Laboratory data

By experiment, one obtains for KAlSi3O8 (sanidine, at melting point, using literature heat data, 1473 K) a heat of fusion of 14.7 kcal/mol.

By experiment, one obtains for Rb (bcc) a heat of fusion of 0.55 kcal/mol.

Measurements on CaCl2 yield a heat of fusion of 6.8 kcal/mol.

Measurements on P4O10 (II) yield a heat of fusion of 5 kcal/mol.

By experiment, one obtains for Bi (A7) a heat of fusion of 2.6 kcal/mol.

Measurements on Bi2Te3 yield a heat of fusion of 28.35 kcal/mol.

Measurements on PbTe yield a heat of fusion of 13.7 kcal/mol.

By experiment, one obtains for K2S3 a heat of fusion of 3.5 kcal/mol.

Measurements on Li (bcc) yield a heat of fusion of 0.72 kcal/mol.

Measurements on NaOH yield a heat of fusion of 1.6 kcal/mol.

Measurements on I2 yield a heat of fusion of 3.74 kcal/mol.

Measurements on Cl2 (solid) yield a heat of fusion of 1.5 kcal/mol.